Measured properties

compound & method & zone-centre LO phonon [cm⁻¹] \\
\hline
EuSe (Fm-3m, cubic, 4.2 K) & experiment & 176 \\
LiCl & experiment & 435 \\
CuI (ZnS structure) & experiment & 141 \\
In0.36Ga0.64N (P63mc, film, wurtzite, A1, main component of two-peak fit, grown at 910 C) & experiment & 688 \\
KBr & experiment & 168 \\
CdSe (P63mc, wurtzite, E1) & experiment & 210 \\
RbBr (Fm-3m, rock salt) & experiment & 126 \\
GaSb (F-43m, zincblende) & experiment & 240 \\
PbTe (Fm-3m, NaCl type) & experiment & 112 \\
SrO (Fm-3m, rocksalt) & experiment & 480 \\
LiH (natural Li) & experiment & 1120 \\
ZnS0.816Se0.184 (higher-frequency of two LO modes) & experiment & 346 \\
Cd0.51Mn0.49Te (film, CdTe-like LO1 mode, 80 K) & experiment & 160 \\
NiO (green NiO, 298 K) & experiment & 580 \\
ZnSe (F-43m, zincblende) & experiment & 252 \\
KBr (Fm-3m, NaCl structure, 298 K) & experiment & 158 \\
YbTe (Fm-3m) & experiment & 145 \\
InSb & experiment & 197 \\
KI (Fm-3m, rock-salt, from assignment of second-order Raman spectra) & experiment & 139 \\
ZnS0.33Se0.67 (Se-like (ZnSe-like) mode of two-mode mixed crystal) & experiment & 242 \\
AgCl & experiment & 196 \\
Si (Fd-3m, diamond, unstrained, 298 K) & experiment & 520.7 \\
ZrO2 (fluorite) & experiment & 680 \\
AlN (P63mc, wurtzite, E1) & experiment & 910 \\